Values from experiment

compound	density (experimental) [g/cm³]
Cu (commercial grade, 1356 K)	8.32
Sm4InSbS9 (tetragonal, calculated from X-ray cell)	5.402
Na2Mg(SO4)2(H2O)4 (P21/c, bloedite, calculated from X-ray cell)	2.274
CuTlSe2 (I-42d, chalcopyrite, L.T.)	7.11
NbC (Fm-3m, NaCl type, theoretical density)	7.785
Mn3(AsO4)(OH)4 (flinkite, natural mineral with minor Mg, Ca, Fe, Sb)	3.87
BiSe	7.98
BaAl2Si2O8 (monoclinic barium feldspar)	3.37